formula & method & resistivity [μΩ cm] \\
\hline
Cr3B4 (298 K) & experiment & 60 \\
Hf (273 K) & experiment & 28 \\
Pb (80 K) & experiment & 4.76 \\
Co0.4Ni0.6 (film, electrodeposited) & experiment & 7.1 \\
Cs (250 K) & experiment & 16.6 \\
Tl (293 K) & experiment & 16 \\
Ho (along c, 298 K) & experiment & 60.5 \\
Ir (293 K) & experiment & 5.3 \\
Sn (β, in the basal plane) & experiment & 9.2 \\
Tl (293 K) & experiment & 18.1 \\
Cu (99.995% pure, 300 K) & experiment & 1.65 \\
Cu0.418Pd0.582 (30 wt% Cu, 293 K) & experiment & 46.66 \\
Pt0.823Ru0.177 (293 K) & experiment & 42 \\
Cu (electrolytic copper, annealed, 300 K) & experiment & 1.71 \\
Co (conductivity, 298 K) & experiment & 5.88 \\
Ni (polycrystal, soft, annealed at 900 C in H2, purity above 98%) & experiment & 7 \\
UN (Fm-3m, NaCl type, 298 K) & experiment & 175 \\
Cu (approximate, 293 K) & experiment & 1.7 \\
ThC & experiment & 25 \\
Al (given as conductivity) & experiment & 2.655 \\
Ni0.70Co0.30 (film, 30 nm thick, on glass, 300 K) & experiment & 25 \\
W (conductivity, 293 K) & experiment & 5.52 \\
W0.97Re0.03 (1773 K) & experiment & 53.5 \\
Cd (at standard temperature, along a) & experiment & 6.54 \\